Measured properties

When Be (polycrystal, vacuum hot pressed, 293 K) is measured, the Young's modulus is 287 GPa.
Researchers measured Pu (polycrystal, cast, average tensile value) and found that its Young's modulus is 95.1 GPa.
Researchers measured Cu3Sn and found that its Young's modulus is 134.2 GPa.
Researchers measured MgO (derived from single-crystal elastic compliances, along [111], 298 K) and found that its Young's modulus is 348 GPa.
When WC (297 K) is measured, the Young's modulus is 670 GPa.
Researchers measured Zn (commercially pure, 298 K) and found that its Young's modulus is 104.5 GPa.
Researchers measured Si (in (100) plane) and found that its Young's modulus is 131 GPa.
Researchers measured AlN (ceramic, 98% AlN) and found that its Young's modulus is 340 GPa.